Experimental results

Experiments find that K2Ca23Si12O48 (at 589 nm, along c) has a refractive index of 1.703.
Experiment gives Ca2B5O8(OH)2Cl (P1, at 589 nm, parahilgardite, middle principal value) a refractive index of 1.636.
Experiment gives MnF2 (at 589 nm, in the basal plane) a refractive index of 1.472.
Experiment gives SnO2 (at 589 nm, tetragonal, along c) a refractive index of 2.093.
Experiments find that RbAl(SO4)2(H2O)12 (at 589 nm, cubic) has a refractive index of 1.457.
Experiments find that BaTiO3 (at 546 nm, 4mm, in the basal plane) has a refractive index of 2.437.
Experiment gives MgO (at 589.3 nm, 293 K) a refractive index of 1.7373.
Experiment gives LiAlSiO4 (at 589 nm, low eucryptite, mean of principal indices) a refractive index of 1.58.
Experiment gives CdTe (at 10600 nm) a refractive index of 2.6.
Experiment gives LiNbO3 (trigonal (3m), in the basal plane) a refractive index of 2.3.
Experiments find that MgSiO3 (at 589 nm, clinoenstatite, least principal value) has a refractive index of 1.65.
Experiment gives KPt(NH3)Cl(NO2)2 (greatest principal value) a refractive index of 1.752.
Experiments find that NaLiZrSi6O15 (at 589 nm, zektzerite, greatest principal value) has a refractive index of 1.584.
Experiments find that NaAlSi3O8 (at 589 nm, plagioclase, heat-treated albite, after heat treatment, disordered, middle principal value) has a refractive index of 1.5344.
Experiments find that Li2Al2Si8O20(H2O)5 (powder, at 589 nm, zeolite Li-H, mean index, hydrated synthetic zeolite) has a refractive index of 1.48.
Experiments find that ZnO (at 4000 nm, in the basal plane) has a refractive index of 1.8891.
Experiment gives SiO2 (amorphous, at 486 nm, fused silica, Corning 7957) a refractive index of 1.4633.
Experiments find that Ca2.03Al1.80Fe1.13Mn0.02Si3.03O12(OH) (at 589 nm, epidote, natural, greatest principal value) has a refractive index of 1.787.
Experiment gives CaAl2O4 (P21/c, at 589 nm, monoclinic, stuffed tridymite structure, middle principal value) a refractive index of 1.655.
Experiments find that Mg1.75Fe5.25Si8O22F2 (at 589 nm, cummingtonite, monoclinic, middle principal value) has a refractive index of 1.657.
Experiment gives KCl (infrared window material) a refractive index of 1.46.
Experiments find that NaCa2Mg5Si7AlO22F2 (at 589 nm, fluor-edenite, monoclinic amphibole, greatest principal value) has a refractive index of 1.624.
Experiments find that SiC (P63mc, at 616 nm, 6H, along c) has a refractive index of 2.682.
Experiment gives SnTe (Fm-3m, rock-salt, 300 K) a refractive index of 6.5.
Experiments find that NaSb(OH)6 (P42/n, at 589 nm, mopungite, along c) has a refractive index of 1.605.
Experiment gives (NH4)2SiF6 (at 486 nm, cubic) a refractive index of 1.3723.
Experiment gives Ag2SO4 (Fddd, at 589 nm, orthorhombic, greatest principal value) a refractive index of 1.7852.
Experiment gives Li(N2H5)SO4 (at 590 nm, along b, 298 K) a refractive index of 1.5318.
Experiments find that Na2TiF6 (at 589 nm, hexagonal, in the basal plane) has a refractive index of 1.419.
Experiments find that Na3AlF6 (film, at 550 nm, ion-beam-assisted deposition, unheated substrate) has a refractive index of 1.37.
Experiments find that Ba0.39Sr0.61Nb2O6 (at 1064.2 nm, along c) has a refractive index of 2.222.
Experiment gives Na2Mg(CO3)2 (at 589 nm, eitelite, in the basal plane) a refractive index of 1.605.